Experimental results

formula, source, density [g/cm³]
"Sr3GaN3 (hexagonal, calculated from X-ray cell, 235 K)", lab-measured, 4.6
"Pu2O3 (Ia-3, cubic Mn2O3 type)", lab-measured, 10
"Fe3Al2(SiO4)3 (garnet, specific gravity of mineral)", lab-measured, 4.2
Na2O, lab-measured, 2.4
"Pb(UO2)2(PO4)2(H2O)3 (dewindtite, calculated from unit cell)", lab-measured, 5
(VO)SO4(H2O)3, lab-measured, 2.2
"Na9.36Si136 (Fd-3m, powder, type II clathrate, X-ray density from lattice constant)", lab-measured, 2.1
LuBr3 (rhombohedral), lab-measured, 5.2